Laboratory data

| compound | unit cell, measured |
|---|---|
| La2O2SO4 (orthorhombic) | c = 13.72 Å |
| H2 (hcp, structure of molecular centres, 4.2 K) | a = 3.75 Å |
| Cu2ZnSnS4 (tetragonal) | c = 10.846 Å |
| ZnI2 (R-3m, CdCl2 type) | a = 4.25 Å |
| TiO2 (TiO2-II, 298 K) | a = 4.515 Å |
| GdCrSe3 (orthorhombic) | a = 14.04 Å, b = 16.74 Å, c = 3.97 Å |
| Sb2Se3 (D5_8) | a = 11.794 Å, b = 3.986 Å, c = 11.647 Å |
| Fe0.625Ni0.375 (Fm-3m, powder, fcc (γ), after annealing, single-phase, 298 K) | a = 3.598 Å |
| TiB2 (hexagonal) | a = 3.03 Å, c = 3.22 Å |
| CoMn2O4 (I41/amd, tetragonal spinel) | a = 5.72 Å, c = 9.28 Å |
| MgP4O11 | b = 22.228 Å |
| HgBa2Ca3Cu4O10 (P4/mmm) | a = 3.858 Å, c = 19.011 Å |
| Cs2NaMnF6 (R-3m, 12L elpasolite, Cs2NaCrF6 type, high-temperature form) | a = 6.265 Å, c = 30.54 Å |
| Ba2La3F(SiO4)3 (P63/m, apatite) | a = 9.876 Å, c = 7.34 Å |
| Pb9As13S28 (liveingite, monoclinic) | a = 8.371 Å |
| InNb3 (Pm-3n, A15, high-pressure phase) | a = 5.303 Å |
| UIr3B2 (P6/mmm, CeCo3B2 type) | a = 5.369 Å, c = 3.181 Å |
| TaH0.04 (body-centred cubic) | a = 3.314 Å |
| Se (trigonal (grey)) | a = 4.366 Å, c = 4.954 Å |
| Mg0.997Zr0.003 (P63/mmc, A3, solid solution limit, composition approximate) | a = 3.205 Å, c = 5.207 Å |
| CaSnSi3O9(H2O)2 (stokesite) | a = 14.41 Å, b = 11.61 Å, c = 5.23 Å |
| HfC (Fm-3m, B1) | a = 4.648 Å |
| Th0.125WO3 (cubic tungsten bronze) | a = 3.83 Å |
| Cu7.07Ni4Sn12S32 (cubic) | a = 10.305 Å |